- Mn3Zn0.93N (polycrystal, antiperovskite, M_NTE phase, for Mn, 90 K): ordered moment (lab-measured) 2.928 μB
- Ni49Mn30Ga21 (Fm-3m, L2_1, Ni on Ni site, austenite close below Curie temperature, 2 T, for Ni): ordered moment (lab-measured) 0.151 μB
- Cr (Im-3m, bcc, for Cr): ordered moment (lab-measured) 0.4 μB
- Fe3Si (DO3, (A,C) site, for Fe): ordered moment (lab-measured) 1.35 μB
- FePd3 (Fm-3m, disordered fcc, atomically disordered, for Fe): ordered moment (lab-measured) 2.98 μB
- Y2Fe13.72Si0.28B (P42/mnm, 16k2 site, for Fe, 8 K): ordered moment (lab-measured) 1.9 μB
- Mn2Sb (Cu2Sb type, Mn II site, antiparallel to Mn I, for Mn): ordered moment (lab-measured) 3.87 μB
- NpCr2Ge2 (I4/mmm, ThCr2Si2 type, for Np): ordered moment (lab-measured) 1.4 μB
- NdRh4B4 (maximum ordered moment, modulated structure below 1.0 K, for Nd, along [001]): ordered moment (lab-measured) 3.4 μB
- DyNiGe (Pnma, TiNiSi type, for Dy): ordered moment (lab-measured) 7.54 μB
- Fe (γ (fcc), approximate, for Fe): ordered moment (lab-measured) 0.4 μB
- URu2Si2 (averaged over sample volume, inhomogeneous order, for U): ordered moment (lab-measured) 0.03 μB
- TbRh2Ge2 (for Tb): ordered moment (lab-measured) 9.4 μB
- Cu0.37Mn0.83Al0.80 (Pm-3m, κ, CsCl type, Mn at 0,0,0 site (0.69 Mn, 0.31 Cu), partly ordered, for Mn, 298 K): ordered moment (lab-measured) 1.4 μB
- YBa2Cu3O6 (tetragonal, Cu2 plane site, low temperature, constant for oxygen content 6 to 6.2, for Cu): ordered moment (lab-measured) 0.64 μB
- MnS (P63mc, wurtzite, for Mn): ordered moment (lab-measured) 5 μB